Reported measurements

Ag0.9902Mn0.0098 by measurement -> Vickers hardness 31 kgf/mm²
WB2 by measurement -> Vickers hardness 3500 kgf/mm²
W ((111) face, 100 g load, grown on a Pintsch wire) by measurement -> Vickers hardness 408 kgf/mm²
Fe0.717Al0.283 (16 wt% Al, typical value) by measurement -> Vickers hardness 290 kgf/mm²
Zr (annealed) by measurement -> Vickers hardness 150 kgf/mm²
Fe40Ni40B20 (amorphous, metallic glass before annealing, 0.05 kgf load) by measurement -> Vickers hardness 1050 kgf/mm²
Al2O3 by measurement -> Vickers hardness 2300 kgf/mm²
Mn by measurement -> Vickers hardness 345 kgf/mm²
FeO(OH) (Pnma, goethite, mean for natural mineral, range 525-824) by measurement -> Vickers hardness 659 kgf/mm²
VB2 by measurement -> Vickers hardness 2800 kgf/mm²
HfN (Fm-3m, NaCl type) by measurement -> Vickers hardness 2700 kgf/mm²
Ag3AuSe2 (I4132, fischesserite, 50 g load) by measurement -> Vickers hardness 33 kgf/mm²
Al2O3 (ceramic, α, >99.7% pure, grain size 3.6 um) by measurement -> Vickers hardness 2400 kgf/mm²
Pt0.861Cu0.139 (polycrystal, annealed at 800 C, Pt-5 wt% Cu) by measurement -> Vickers hardness 150 kgf/mm²
V3N (hexagonal) by measurement -> Vickers hardness 1900 kgf/mm²
Pd (film, electrodeposited from P-salt/sulfamate bath, 30 g load) by measurement -> Vickers hardness 310 kgf/mm²
ZrO2 by measurement -> Vickers hardness 1180 kgf/mm²
Ag by measurement -> Vickers hardness 36 kgf/mm²
Ho (hcp, 10 kg load) by measurement -> Vickers hardness 46 kgf/mm²
CrN (Fm-3m, NaCl type, bulk) by measurement -> Vickers hardness 1100 kgf/mm²
MoS2 (molybdenite, perpendicular to cleavage) by measurement -> Vickers hardness 17 kgf/mm²
Pd3HgTe3 (temagamite, 25 g load) by measurement -> Vickers hardness 92 kgf/mm²
Ca (Fm-3m, fcc, annealed, 100 g load, 298 K) by measurement -> Vickers hardness 17 kgf/mm²
UBe13 (approximate, annealed alloy series) by measurement -> Vickers hardness 900 kgf/mm²